Measured properties

[lab-measured] SiC (ceramic, sintered, HV0.1): Vickers hardness = 2500 kgf/mm²
[lab-measured] TiN (HV1, average value): Vickers hardness = 2000 kgf/mm²
[lab-measured] MgAl2O4 (ceramic, spinel, dense, 2.5 kgf load): Vickers hardness = 1200 kgf/mm²
[lab-measured] AlN (load 1 N): Vickers hardness = 1530 kgf/mm²
[lab-measured] V3Si (Pm-3n, A15, Cr3Si type): Vickers hardness = 1500 kgf/mm²
[lab-measured] Pt0.923Ti0.077 (2 wt% solute, solution-treated and water-quenched): Vickers hardness = 180 kgf/mm²
[lab-measured] Ni (annealed): Vickers hardness = 100 kgf/mm²
[lab-measured] SiC (α (hexagonal)): Vickers hardness = 3500 kgf/mm²
[lab-measured] Al5FeSi (β, phase particle in cast Al-Si-Cu alloy, 10 gf load): Vickers hardness = 1475 kgf/mm²
[lab-measured] Mo (300 K): Vickers hardness = 171 kgf/mm²
[lab-measured] CrN (film, HV 0.05, typical commercial PVD coating): Vickers hardness = 1800 kgf/mm²
[lab-measured] TiC (film, HV0.01, mean value, tool coating): Vickers hardness = 3500 kgf/mm²